Experimental results

Al2O3 | measured | pressure derivative of the bulk modulus 4.1